compound & method & zone-centre LO phonon [THz] \\
\hline
AlP (cubic) & experiment & 15 \\
Si & experiment & 15.69 \\